Measured properties

Measurements on InSb (Moessbauer, thin absorber approximation, from 11-160 K data) yield a Debye temperature of 160 K. Measurements on Re (0 K) yield a Debye temperature of 429 K. Measurements on Se (from heat capacity near T = half theta, calorimetric) yield a Debye temperature of 150 K. Measurements on Ti yield a Debye temperature of 355 K. By experiment, one obtains for Sb a Debye temperature of 211.15 K. Measurements on Sr(NO3)2 (from elastic constants, NO3 counted as one unit, elastic) yield a Debye temperature of 211 K. Measurements on Kr (solid, from specific heat at T near half the Debye temperature, calorimetric) yield a Debye temperature of 60 K. By experiment, one obtains for MgO (limit as T approaches 0 K) a Debye temperature of 946 K. Measurements on Ir (from specific heat at T near half the Debye temperature, calorimetric) yield a Debye temperature of 290 K. Measurements on NH4Ga(SO4)2(H2O)12 (counted per ion, not per atom, elastic) yield a Debye temperature of 140 K. By experiment, one obtains for MgFeSiO4 (γ (spinel), mean from high-temperature heat capacity, 350-700 K, calorimetric, 350 to 700 K) a Debye temperature of 864 K. Measurements on Cs (low-temperature limit, calorimetric) yield a Debye temperature of 39 K. Measurements on GeI4 (from recoilless fraction, molecular-crystal model) yield a Debye temperature of 71 K. Measurements on PbTe yield a Debye temperature of 128 K. Measurements on TbB12 (diffraction) yield a Debye temperature of 810 K. By experiment, one obtains for K (Im-3m, bcc, from T^3 term at low temperature, calorimetric) a Debye temperature of 91.1 K. By experiment, one obtains for Cu (low-temperature limit where available, calorimetric) a Debye temperature of 343 K. Measurements on Ag yield a Debye temperature of 226 K. By experiment, one obtains for KCl (from room-temperature elastic constants, elastic, 298 K) a Debye temperature of 221 K. Measurements on Mo4O11 (γ, calorimetric) yield a Debye temperature of 410 K. By experiment, one obtains for Fe60Co30Zr10 (amorphous, calorimetric) a Debye temperature of 301 K. Measurements on Zr (calorimetric, 6 K) yield a Debye temperature of 285 K. Measurements on Eu (elastic, 0 K) yield a Debye temperature of 118 K. By experiment, one obtains for Pd (from measurements near half the Debye temperature) a Debye temperature of 275 K.